Measured properties

Experiment gives Mg3Al2Si3O12 (Ia-3d, pyrope, from room-temperature mean sound velocity, elastic) a Debye temperature of 788 K. Experiment gives Fe5Si3 a Debye temperature of 418 K. Experiments find that Ba6Ge25 has a Debye temperature of 255 K. Experiments find that Cu0.748Zn0.252 (polycrystal, α, diffraction) has a Debye temperature of 274 K. Experiment gives Ar (solid, near 0 K, from T^3 law, calorimetric) a Debye temperature of 93 K. Experiment gives Ba8Ni6Ge40 (clathrate, diffraction) a Debye temperature of 268 K. Experiment gives PrH2.65 (Fm-3m, cubic, calorimetric) a Debye temperature of 231 K. Experiments find that Li2Pd3B (P4332, cubic, normal state in field above Hc2, calorimetric) has a Debye temperature of 202 K.